Measured properties

[lab-measured] Ti (soft annealed): Young's modulus = 115 GPa